compound, source, piezoelectric coefficient d11 [pC/N]
Se, measured, 65